{"formula": "KHCO3 (P21/c, at 486.1 nm, kalicinite, middle principal value)", "source": "measured", "refractive index": 1.5}
{"formula": "CaSO4(H2O)2 (at 535 nm, gypsum, middle principal value, 285 K)", "source": "measured", "refractive index": 1.5}
{"formula": "PuF3 (at 589 nm, in the basal plane)", "source": "measured", "refractive index": 1.7}
{"formula": "KNO3 (at 589.3 nm, niter, greatest principal value, 293 K)", "source": "measured", "refractive index": 1.5}
{"formula": "LiF (at 60 nm)", "source": "measured", "refractive index": 1.1}
{"formula": "Cs2Zn(SO4)2(H2O)6 (at 656 nm, middle principal value)", "source": "measured", "refractive index": 1.5}
{"formula": "AlAs (at 676.6 nm)", "source": "measured", "refractive index": 3.1}
{"formula": "Bi2U2O9(H2O)3 (at 589 nm, uranospaerite)", "source": "measured", "refractive index": 2}
{"formula": "ZrO2 (film, nominal value)", "source": "measured", "refractive index": 2}
{"formula": "Zn2(AsO4)(OH) (Pnnm, at 589 nm, adamite, greatest principal value)", "source": "measured", "refractive index": 1.8}
{"formula": "Al2O3 (R-3c, at 671 nm, corundum, along c, 298 K)", "source": "measured", "refractive index": 1.8}
{"formula": "InAs (at 10000 nm, 300 K)", "source": "measured", "refractive index": 3.4}
{"formula": "HgO (at 589 nm, montroydite, orthorhombic, middle principal value)", "source": "measured", "refractive index": 2.5}
{"formula": "CaSiO3 (P-1, at 589 nm, wollastonite, least principal value)", "source": "measured", "refractive index": 1.6}
{"formula": "AlP (near band gap, long-wavelength side, 300 K)", "source": "measured", "refractive index": 3}
{"formula": "Mg2Al2SiO5(OH)4 (at 589 nm, amesite, greatest principal value)", "source": "measured", "refractive index": 1.6}
{"formula": "LiNbO3 (at 633 nm, trigonal, in the basal plane)", "source": "measured", "refractive index": 2.3}
{"formula": "LiNbO3 (in the basal plane)", "source": "measured", "refractive index": 2.2}
{"formula": "Na2HPO4 (at 589 nm, nahpoite, least principal value)", "source": "measured", "refractive index": 1.5}
{"formula": "AlO(OH) (at 589 nm, orthorhombic)", "source": "measured", "refractive index": 1.6}
{"formula": "MnCO3 (R-3c, at 589 nm, rhodochrosite, mean of the principal indices)", "source": "measured", "refractive index": 1.7}
{"formula": "InP (long-wavelength limit, n infinity)", "source": "measured", "refractive index": 3.1}
{"formula": "KI (Fm-3m, n infinity, electronic limit, no wavelength)", "source": "measured", "refractive index": 1.6}
{"formula": "Si (at 488 nm)", "source": "measured", "refractive index": 4.4}
{"formula": "Cs6Th(SO4)5(H2O)3 (greatest principal value)", "source": "measured", "refractive index": 1.5}
{"formula": "HgI2 (at 589 nm, in the basal plane, 298 K)", "source": "measured", "refractive index": 2.7}
{"formula": "LiB3O5 (Pna21, at 435.8 nm, greatest principal value)", "source": "measured", "refractive index": 1.6}
{"formula": "Ba2NaNb5O15 (at 488 nm, least principal value, 293 K)", "source": "measured", "refractive index": 2.3}
{"formula": "BaAl2Si2O8 (at 589 nm, celsian (monoclinic, ordered), middle principal value)", "source": "measured", "refractive index": 1.6}
{"formula": "MgF2 (polycrystal, at 5000 nm)", "source": "measured", "refractive index": 1.3}
{"formula": "TeO2 (at 671 nm, orthorhombic (tellurite), middle principal value)", "source": "measured", "refractive index": 2.2}
{"formula": "Al2O3 (R-3c, at 132275 nm, sapphire, in the basal plane)", "source": "measured", "refractive index": 3.1}